BiSI is known to have a band gap of 1.63 eV. Cs₂SnI₃Br₃'s band gap is approximately 1.43 eV.